Experimental results

In the laboratory, Ag2HgI4 (tetragonal) shows a density of 6.1 g/cm³.
According to lab measurements, Ni3V2O8 (Cmce, powder, X-ray density) has a density of 4.86 g/cm³.
According to lab measurements, HKMg2B12O21(H2O)9 (kaliborite) has a density of 2.13 g/cm³.
According to lab measurements, LiDy(PO3)4 (C2/c, 298 K) has a density of 3.642 g/cm³.
In the laboratory, PbTeO3 (cubic) shows a density of 7.51 g/cm³.
In the laboratory, K7V5W8O40(H2O)12 (P-43m) shows a density of 4 g/cm³.
According to lab measurements, KCl (300 K) has a density of 1.982 g/cm³.
In the laboratory, Cu2CdSiS4 (orthorhombic) shows a density of 4.27 g/cm³.
In the laboratory, U (P42/mnm, β, high-temperature phase, stable 942-1049 K) shows a density of 18.11 g/cm³.
In the laboratory, CuAsSe (Pbcn) shows a density of 5.5 g/cm³.
According to lab measurements, CeS has a density of 5.85 g/cm³.
According to lab measurements, K3PO4 (290 K) has a density of 2.564 g/cm³.